Experimental results

In the laboratory, Pr (Im-3m, β, b.c.c., high-temperature phase, stable above 1065 K) shows a unit cell of a = 4.13 Å.
In the laboratory, VCrO4 (orthorhombic) shows a unit cell of a = 5.579 Å, b = 8.225 Å, c = 5.989 Å.
In the laboratory, K2SrCo(NO2)6 (J2_1 or related type, cubic) shows a unit cell of a = 10.25 Å.
In the laboratory, ZrB2 (P6/mmm, AlB2 type) shows a unit cell of a = 3.162 Å, c = 3.523 Å.